Values from experiment

composition, source, heat capacity [J/(mol K)]
"Al2O3(H2O) (α, 298 K)", measured, 106
"Nb (Im-3m, bcc)", measured, 25
Sr (298 K), measured, 25
PbF2 (298 K), measured, 74
"Cr (mean over 15-100 C, 288 to 373 K)", measured, 24
"Al2Si2O5(OH)4 (powder, kaolin, filler grade)", measured, 240
PbB4O7 (298 K), measured, 152
Ag2SO4 (298 K), measured, 131
"Nb (polycrystal, bcc, 99.97 wt% pure, recrystallized)", measured, 25
Cu0.71Zn0.29 (273 K), measured, 25
"Pb (approximate value, 294 K)", measured, 26
V2O3 (298.15 K), measured, 105
Li2O (298 K), measured, 54
"InSe (powder, average of two measurements, 298.15 K)", measured, 50
Fe2O3 (hematite), measured, 105
Sb2O5 (298 K), measured, 118